Measured properties

- HgCl2 (Pnma): density (measured) 5.4 g/cm³
- Ca(NO3)2(H2O)4 (298 K): density (measured) 1.9 g/cm³
- SiO2 (C2221, α-tridymite): density (measured) 2.3 g/cm³
- Tl2SnSe3 (orthorhombic, calculated from X-ray cell): density (measured) 7.2 g/cm³
- Na2Mg(SO4)2(H2O)4 (monoclinic): density (measured) 2.2 g/cm³
- ThSiO4 (P21/c, huttonite (monazite type), natural mineral, specific gravity): density (measured) 7.1 g/cm³
- Cu4Fe5S8 (P222, haycockite, X-ray density): density (measured) 4.3 g/cm³
- FeAsO4(H2O)2 (scorodite): density (measured) 3.2 g/cm³
- Be (Im-3m, bcc, 1523 K): density (measured) 1.8 g/cm³
- Ca0.5Th0.5AsO4 (I41/amd, zircon, directly measured density): density (measured) 5.5 g/cm³
- Sn (Fd-3m, α, diamond): density (measured) 5.8 g/cm³
- BaCO3 (witherite): density (measured) 4.3 g/cm³
- TiAl (γ): density (measured) 3.7 g/cm³
- SnO2 (P42/mnm, cassiterite, natural mineral, specific gravity): density (measured) 7 g/cm³
- ZnS (cubic (-43m)): density (measured) 4.1 g/cm³
- CuCrTiS4 (Fd-3m, spinel): density (measured) 3.9 g/cm³